Experimental results

Measurements on Ag (cubic, 298 K) yield an elastic constant C44 of 46 GPa. By experiment, one obtains for (Mg0.85Fe0.11)2SiH0.16O4 (Fd-3m, hydrous ringwoodite (γ), hydrous, 1.0 wt% H2O, fit extrapolated to zero pressure, 298 K) an elastic constant C44 of 112.2 GPa. Measurements on CsCl (286 K) yield an elastic constant C44 of 8.17 GPa. Measurements on TiNi yield an elastic constant C44 of 34.77 GPa.